composition & method & refractive index \\
\hline
Fe2O3 (R-3c, α (hematite), geometric mean of ordinary (twice) and extraordinary indices) & experiment & 3.1 \\
Ca6Si6O17(OH)2 (at 589 nm, xonotlite, least principal value) & experiment & 1.6 \\